Experimental results

## Pb0.5Sn0.5Te
Measured results
elastic constant C44: 13 GPa

## AlSb (300 K)
Measured results
elastic constant C44: 41.55 GPa

## K0.47Na0.53NbO3 (constant field, poled along pseudocubic [001])
Measured results
elastic constant C44: 77 GPa

## MgF2
Measured results
elastic constant C44: 55.4 GPa

## KCl (cubic, adiabatic, 298 K)
Measured results
elastic constant C44: 6.3 GPa

## NaF (300 K)
Measured results
elastic constant C44: 27.94 GPa

## K (low reliability, 83 K)
Measured results
elastic constant C44: 2.63 GPa

## UPt3 (hexagonal, shear wave along b, polarised along c)
Measured results
elastic constant C44: 37.4 GPa

## H2O (hexagonal ice)
Measured results
elastic constant C44: 3.26 GPa

## SmS (Fm-3m, cubic)
Measured results
elastic constant C44: 25 GPa

## Al (300 K)
Measured results
elastic constant C44: 28.2 GPa

## BaTiO3 (cubic)
Measured results
elastic constant C44: 119 GPa

## Cu (Fm-3m, fcc, 298 K)
Measured results
elastic constant C44: 75.6 GPa

## La (Im-3m, bcc, bcc phase, stabilised by temperature)
Measured results
elastic constant C44: 10 GPa

## Al (300 K)
Measured results
elastic constant C44: 28.21 GPa

## AlSb (adiabatic, 298 K)
Measured results
elastic constant C44: 41.5 GPa

## NaCl (cubic, 298 K)
Measured results
elastic constant C44: 13 GPa

## RbCl (Fm-3m, NaCl type, 4.2 K)
Measured results
elastic constant C44: 4.93 GPa

## Si (293 K)
Measured results
elastic constant C44: 79.6 GPa

## CdTe (77 K)
Measured results
elastic constant C44: 20.95 GPa

## W (bcc)
Measured results
elastic constant C44: 157 GPa

## PbS (galena, 298 K)
Measured results
elastic constant C44: 27.2 GPa

## GaSb (cubic, 298 K)
Measured results
elastic constant C44: 43.3 GPa

## Ca3Al2Si3O12 (grossular, garnet, 99 mol% grossular, 298 K)
Measured results
elastic constant C44: 104.6 GPa

## Ti0.783Nb0.151Zr0.026Sn0.040 (Im-3m, bcc (β), Ti-24Nb-4Zr-8Sn in wt%)
Measured results
elastic constant C44: 35.9 GPa

## GaS
Measured results
elastic constant C44: 12 GPa

## CsI (300 K)
Measured results
elastic constant C44: 6.283 GPa

## AgBr (bromyrite, 573 K)
Measured results
elastic constant C44: 6.12 GPa

## C (Fd-3m, diamond, isotopically enriched, 99.2% 13C)
Measured results
elastic constant C44: 577.6 GPa

## Ge (Fd-3m, diamond)
Measured results
elastic constant C44: 67 GPa

## Be (P63/mmc, hcp α, 99.1% pure, 573 K)
Measured results
elastic constant C44: 145.4 GPa

## SnTe (298 K)
Measured results
elastic constant C44: 11.72 GPa